SiO2 (amorphous, molecular oxygen diffusion, approximate, for O2, 1173 to 1373 K) | measured | activation energy of diffusion 1.2 eV
ZnO (for Zn, 1273 to 1523 K) | measured | activation energy of diffusion 1.9 eV
Si (migration enthalpy, for Fe) | measured | activation energy of diffusion 0.66 eV
Si (interstitial solute, for Li) | measured | activation energy of diffusion 0.7 eV
Pd (bulk self-diffusion, from surface step fluctuations, for Pd) | measured | activation energy of diffusion 2.75 eV
Si (self-diffusion, intrinsic Si, above 1050 C, for Si) | measured | activation energy of diffusion 5.02 eV
Ag (for Ag) | measured | activation energy of diffusion 1.9514 eV
Si (intrinsic, double-negative-vacancy component, for P) | measured | activation energy of diffusion 4.37 eV
SiO2 (amorphous, film, for Pt) | measured | activation energy of diffusion 0.75 eV
Si (mean of several measurements, above about 800 C, for Al) | measured | activation energy of diffusion 3.28 eV
CsCl (powder, α, for Cs, 738 to 893 K) | measured | activation energy of diffusion 1.39 eV
PbTe (same for Pb-rich to Te-rich compositions, for Te) | measured | activation energy of diffusion 1.04 eV
TiCuH1.4 (amorphous, for H, 357 to 410 K) | measured | activation energy of diffusion 0.45 eV
CdSe (for Se, 973 to 1273 K) | measured | activation energy of diffusion 1.55 eV
Ag (tracer, trace amounts, for Sb, 742 to 1215 K) | measured | activation energy of diffusion 1.6617 eV
NaAl11O17 (β-alumina, non-stoichiometric, Na-rich (Na1+xAl11O17+x/2, x = 0.20 to 0.30), for Na, in the basal plane) | measured | activation energy of diffusion 0.165 eV